By experiment, one obtains for Al2SiO4F2 (at 486 nm, topaz, natural crystal, greatest principal value) a refractive index of 1.6. Measurements on Tl2Ni(SeO4)2(H2O)6 (at 589 nm, Tutton's salt, least principal value) yield a refractive index of 1.6. By experiment, one obtains for Gd2(MoO4)3 (at 632.8 nm, greatest principal value) a refractive index of 1.9. By experiment, one obtains for CaF2 (at 1064 nm) a refractive index of 1.4. By experiment, one obtains for Lu1.8Y0.2SiO5 (Ce-doped) a refractive index of 1.8. Measurements on NH4Br (solid, extrapolated to infinite wavelength) yield a refractive index of 1.7. Measurements on BeAlSiO4(OH) (euclase, listed as ordinary, least principal value) yield a refractive index of 1.6. Measurements on MgF2 (at 590 nm) yield a refractive index of 1.4. Measurements on HgS (at 671 nm, vermilion (hexagonal), artificial, in the basal plane) yield a refractive index of 2.8. By experiment, one obtains for Ca3(SO3)2(SO4)(H2O)12 (R-3c, at 589 nm, orschallite, in the basal plane) a refractive index of 1.5. By experiment, one obtains for MgSO4(H2O) (at 589 nm, kieserite, middle principal value) a refractive index of 1.5. By experiment, one obtains for NaNO2 (at 589 nm, orthorhombic, middle principal value) a refractive index of 1.4. By experiment, one obtains for Se (at 1060 nm, in the basal plane, 293 K) a refractive index of 2.8. Measurements on Ca(UO2)2(AsO4)2(H2O)8 (at 589 nm, uranospinite, natural, uniaxial, water content variable, along c) yield a refractive index of 1.6. By experiment, one obtains for Mg3Si4O10(OH)2 (at 589 nm, talc, triclinic, greatest principal value) a refractive index of 1.6. By experiment, one obtains for Mg4(CO3)3(OH)2(H2O)3 (at 589 nm, hydromagnesite, single value) a refractive index of 1.5. Measurements on SiO2 (quartz, visible light, average over directions) yield a refractive index of 1.6. By experiment, one obtains for AsS (realgar, biaxial crystal) a refractive index of 2.7. Measurements on CsGa(SO4)2(H2O)12 (at 589 nm) yield a refractive index of 1.5. By experiment, one obtains for CaSiO3 (at 589 nm, parawollastonite (wollastonite-2M), least principal value) a refractive index of 1.6. Measurements on Bi3O(OH)(AsO4)2 (P-1, at 589 nm, preisingerite, least principal value) yield a refractive index of 2.1. Measurements on CaWO4 (I41/a, at 589 nm, scheelite, least principal value) yield a refractive index of 1.9. Measurements on HfO2 (at 589 nm, greatest principal value) yield a refractive index of 2.2. Measurements on LiF (at 800 nm, 296.75 K) yield a refractive index of 1.4.